Measured properties

Q: What bond length has been measured for SnF2 (mean of three-coordinate Sn bonds, for Sn-F)?
A: 2.14 Å.

Q: What bond length has been measured for (NH4)4P4O12 (Cmce, P(1)-O(4), shared oxygen, for P-O)?
A: 1.63 Å.

Task: give the experimental result for Rb9O2 (P21/m, mean of shortest metal-metal contacts within cluster, for Rb-Rb).
Answer: bond length 3.54 Å

Q: What bond length has been measured for CaNiN (P42/mmc, powder, for Ca-N)?
A: 2.5053 Å.